Measured properties

composition	shear modulus (experimental) [GPa]
Ti2AlC0.5N0.5 (211 MAX phase)	123
Te (trigonal)	16
Nb	37.5
Ca (polycrystal, 298 K)	10
Be4B (ceramic, contains BeO and BeB2 impurities and some porosity)	135
Au (minimum over crystal directions, 298 K)	18.8
Pt (polycrystal)	59.84
SrTiO3 (perovskite, isotropic aggregate value)	117
NaBr (polycrystal, cubic, 293 K)	11
Zr (hcp)	36.8
V3Si	81.9
SiO2 (amorphous)	30
CaF2 (Fm-3m, fluorite, Hill average of single-crystal constants, 298 K)	42.74
Bi12SiO20	33
Cr	115.4
RbI (Fm-3m, polycrystal, NaCl structure, Voigt-Reuss-Hill average of single-crystal constants, 298 K)	5.03
Na2Al2Si3O10(H2O)2 (natrolite)	28
Ag (polycrystal, hard-drawn wire, torsion)	28.16
Rb	1
Nb (bcc)	39
Ni3Al (Pm-3m, L1_2)	77.3
SiO2 (alpha quartz)	44.1
Bi (0 K)	15.7
MgO	125